In the laboratory, LiNbO3 ((001) face, load-corrected true hardness, sample A) shows a Vickers hardness of 630 kgf/mm².

In the laboratory, W ((100) face, 400 g load, zone melted) shows a Vickers hardness of 340 kgf/mm².

In the laboratory, Pt0.756Pd0.244 (15 wt% Pd) shows a Vickers hardness of 90 kgf/mm².

In the laboratory, Al0.3CoCrFeNi shows a Vickers hardness of 105 kgf/mm².

In the laboratory, Zr0.8Yb0.2O1.9 (Fm-3m, polycrystal, cubic fluorite, arc-melted, 50 g load, nominal composition) shows a Vickers hardness of 1500 kgf/mm².

In the laboratory, Au (soft condition) shows a Vickers hardness of 25 kgf/mm².

According to lab measurements, Os (as-cast) has a Vickers hardness of 800 kgf/mm².

According to lab measurements, ZrO2 (P21/c, baddeleyite (monoclinic)) has a Vickers hardness of 1200 kgf/mm².

According to lab measurements, Al0.4806Ti0.276Cr0.2436N (film, fcc solid solution, arc ion plated film, droplet-free area) has a Vickers hardness of 2850 kgf/mm².

According to lab measurements, Al2O3 (R-3c, corundum, synthetic) has a Vickers hardness of 2100 kgf/mm².

In the laboratory, Ti (polycrystal, α, as-cast, 0.04 mass% O and 0.04 mass% Fe, 200 g load) shows a Vickers hardness of 123 kgf/mm².

In the laboratory, VN (fcc metal lattice, microhardness) shows a Vickers hardness of 1520 kgf/mm².

According to lab measurements, NbB2 (highest reported value, mostly sintered specimens) has a Vickers hardness of 2600 kgf/mm².

According to lab measurements, Te (30 g load, mean, natural coarse crystals) has a Vickers hardness of 54 kgf/mm².

According to lab measurements, WC (CVD coating material, average of literature values) has a Vickers hardness of 2400 kgf/mm².

According to lab measurements, Ti (polycrystal, plasma e-beam melted ingot; 307 ppm O, 24 ppm H, 220 ppm C) has a Vickers hardness of 190 kgf/mm².

In the laboratory, Al2O3 (ceramic, sintered, approximate typical value, density 3.8 g/cm3) shows a Vickers hardness of 1600 kgf/mm².

In the laboratory, PbSe (Fm-3m, NaCl type) shows a Vickers hardness of 51 kgf/mm².

In the laboratory, Mo0.921Ta0.079 (300 K) shows a Vickers hardness of 246 kgf/mm².

According to lab measurements, Ru (as cast) has a Vickers hardness of 220 kgf/mm².

According to lab measurements, FeZn13 (film, zeta, monoclinic, layer in galvanized coating) has a Vickers hardness of 185 kgf/mm².

According to lab measurements, Pt0.798Ir0.202 has a Vickers hardness of 200 kgf/mm².

In the laboratory, Ni70Al20Fe10 (Pm-3m, polycrystal, L12 (γ'), rapidly quenched from melt, as-quenched) shows a Vickers hardness of 300 kgf/mm².

In the laboratory, Si3N4 (ceramic, HV10 load, 99.8% dense, additively manufactured sintered ceramic) shows a Vickers hardness of 1500 kgf/mm².

In the laboratory, CrN shows a Vickers hardness of 1083 kgf/mm².

In the laboratory, Cu (polycrystal, commercial purity, coarse-grained (65 um) tube before deformation, microhardness) shows a Vickers hardness of 59 kgf/mm².

According to lab measurements, Fe2O3 (R-3c, hematite) has a Vickers hardness of 1038 kgf/mm².

According to lab measurements, Pd (Fm-3m, fcc, as-cast) has a Vickers hardness of 44 kgf/mm².

According to lab measurements, BaSO4 (barite, microhardness) has a Vickers hardness of 120 kgf/mm².

In the laboratory, NbN (Fm-3m, rock salt) shows a Vickers hardness of 1400 kgf/mm².

According to lab measurements, FeAsS ((001) face, arsenopyrite, 100 g load) has a Vickers hardness of 1081 kgf/mm².

According to lab measurements, ThC (Fm-3m, rock salt) has a Vickers hardness of 1000 kgf/mm².